Researchers measured KH2PO4 (at 600 nm, absolute, relative to vacuum, along c, 297.95 K) and found that its refractive index is 1.5. When Mg5(CO3)4(OH)2(H2O)4 (P21/c, at 589 nm, hydromagnesite, middle principal value) is measured, the refractive index is 1.5. When HgS (vermilion, pigment, visible light) is measured, the refractive index is 2.9. When LiSrAlF6 (P-31c, lightly Cr-doped, in the basal plane) is measured, the refractive index is 1.4. Researchers measured NH4H2PO4 (at 546 nm, tetragonal, along c, 298 K) and found that its refractive index is 1.5. Researchers measured Ca(NO3)2(H2O)4 (P21/c, at 589 nm, monoclinic, middle principal value) and found that its refractive index is 1.5. Researchers measured NaF (at 2000 nm, cubic) and found that its refractive index is 1.3. Researchers measured CaHPO4 (at 610 nm, monetite, triclinic, least principal value, 298 K) and found that its refractive index is 1.6. Researchers measured CaCO3 (at 589 nm, aragonite, greatest principal value) and found that its refractive index is 1.7. Researchers measured Ba2NaNb5O15 (at 532.1 nm, along c) and found that its refractive index is 2.3. When Ca0.65Na0.35Al1.65Si2.35O8 (at 589 nm, labradorite, triclinic, middle principal value) is measured, the refractive index is 1.6. When PbTeO3 (at 589 nm, plumbotellurite, least principal value) is measured, the refractive index is 2.2. Researchers measured LiNbO3 (at 589 nm, synthetic crystal, least principal value) and found that its refractive index is 2.2. When Fe2(SO4)2O(H2O)7 (P-1, at 589 nm, amarantite, greatest principal value) is measured, the refractive index is 1.6. When LiTaO3 (in the basal plane) is measured, the refractive index is 2.2. Researchers measured K3Fe(CN)6 (at 589 nm, middle principal value) and found that its refractive index is 1.6. When Zn3(AsO3)2 (Pbam, at 589 nm, reinerite, least principal value) is measured, the refractive index is 1.7. Researchers measured Na0.43K0.65Mg2.23Ca0.65Sr0.09Ba0.07Fe0.09Al6.80Si29.05O72(H2O)18.99 (at 589 nm, ferrierite, natural sample, analysed composition, greatest principal value) and found that its refractive index is 1.5. Researchers measured CaCO3 (R-3c, at 455.5 nm, calcite, Cs alpha line, along c) and found that its refractive index is 1.5. Researchers measured Ti (at 633 nm) and found that its refractive index is 2.7. Researchers measured MgCO3(H2O)5 (at 589 nm, lansfordite, natural crystals from Atlin, middle principal value) and found that its refractive index is 1.5. Researchers measured NaAl3Si3O10(OH)2 (at 589 nm, paragonite, least principal value) and found that its refractive index is 1.6. When Ca5Si6O16(OH)2(H2O)4 (C2221, at 589 nm, tobermorite, natural, biaxial positive, greatest principal value) is measured, the refractive index is 1.6. When SiO2 (at 600 nm, quartz, 298 K) is measured, the refractive index is 1.5. When InPS4 (at 546 nm, in the basal plane) is measured, the refractive index is 2.4. When MnCO3 (R-3c, at 589 nm, rhodochrosite, along c) is measured, the refractive index is 1.6. Researchers measured Fe2TiO5 (at 671 nm, least principal value) and found that its refractive index is 2.4. Researchers measured Al2O3 (at 589 nm, mixed 4- and 6-coordinated Al, mean over crystal directions if anisotropic) and found that its refractive index is 1.7. When SiO2 (at 486.1 nm, quartz, along c, 291 K) is measured, the refractive index is 1.6. When Rb4CaV10O28(H2O)11 (at 589 nm, middle principal value) is measured, the refractive index is 1.8. Researchers measured Mn0.76Al1.23Fe0.02SiO5 (at 589 nm, kanonaite, greatest principal value) and found that its refractive index is 1.8. When FeAsO4(H2O)2 (at 589 nm, scorodite, natural mineral, least principal value) is measured, the refractive index is 1.8.